Reported measurements

As measured, LiMnO2 (orthorhombic o-LiMnO2, setting with c shortest axis; 7.1% Li/Mn site exchange) is found to have a unit cell of a = 4.58 Å, b = 5.75 Å, c = 2.81 Å.
BiMnO3 (perovskite, triclinic perovskite pseudocell, 300 K) was studied experimentally, and its unit cell equals b = 3.99 Å.
Fe (bcc, 298 K) was studied experimentally, and its unit cell equals a = 2.87 Å.
Ti7S12 (R-3m, 12R) was studied experimentally, and its unit cell equals c = 34.36 Å.
As measured, KVO3 (orthorhombic) is found to have a unit cell of a = 5.7 Å, b = 10.82 Å, c = 5.22 Å.
As measured, CsCa(NH2)3 (distorted perovskite) is found to have a unit cell of a = 6.52 Å, b = 7.08 Å, c = 12.07 Å.
As measured, InCeSe3 (hexagonal) is found to have a unit cell of a = 6.84 Å, c = 3.96 Å.
As measured, Sc4Ni4Ge6.2 (Zr4Co4Ge7 type) is found to have a unit cell of a = 13.28 Å, c = 5.22 Å.
Na2CO3 (β, 703 K) was studied experimentally, and its unit cell equals a = 9.01 Å, b = 5.23 Å, c = 6.34 Å.
As measured, Na2MgInF7 (orthorhombic weberite) is found to have a unit cell of a = 7.37 Å, b = 10.44 Å, c = 7.57 Å.
PbFe10O16 (β, hexagonal) was studied experimentally, and its unit cell equals a = 5.88 Å, c = 23.02 Å.
H2 (hexagonal, 2 K) was studied experimentally, and its unit cell equals a = 3.76 Å, c = 6.13 Å.
As measured, Tl2CrO4 is found to have a unit cell of a = 7.91 Å, b = 10.73 Å, c = 5.91 Å.
V3Ge (cubic) was studied experimentally, and its unit cell equals a = 4.77 Å.
Ba0.6K0.4BiO3 (Pm-3m, cubic perovskite, 300 K) was studied experimentally, and its unit cell equals a = 4.29 Å.
As measured, Yb4Sn2S9 (orthorhombic Pmcb) is found to have a unit cell of a = 4.06 Å, b = 15.6 Å, c = 11.28 Å.